{"formula": "CdF2 (Fm-3m, fluorite)", "source": "experimental", "Grüneisen parameter": 2.2}
{"formula": "GaSb (high-temperature value)", "source": "experimental", "Grüneisen parameter": 0.75}
{"formula": "SrO (298 K)", "source": "experimental", "Grüneisen parameter": 1.52}
{"formula": "Cu (73 K)", "source": "experimental", "Grüneisen parameter": 2.1}
{"formula": "Zr0.91Y0.18O2.09 (Fm-3m, cubic fluorite, 293 K)", "source": "experimental", "Grüneisen parameter": 1.7}
{"formula": "Cr (heat capacity taken from Debye model, 298 K)", "source": "experimental", "Grüneisen parameter": 0.9}